Values from experiment

Experiment gives ZnS (at 633 nm, hexagonal, along c) a refractive index of 2.4. Experiment gives ZnS (at 589 nm, uniaxial, along c) a refractive index of 2.4. Experiments find that Ca3Al2Si3O12 (Ia-3d, at 589 nm, grossular (garnet)) has a refractive index of 1.8. Experiments find that YAlO3 (at 633 nm, middle principal value) has a refractive index of 1.9. Experiments find that LiTaO3 (at 633 nm, rhombohedral, 3m, in the basal plane) has a refractive index of 2.2. Experiments find that KBr (at 2700 nm) has a refractive index of 1.5. Experiment gives PbSO4 (at 656.3 nm, anglesite, C line, greatest principal value, 293 K) a refractive index of 1.9. Experiments find that Al23O27N5 (ALON) has a refractive index of 1.8.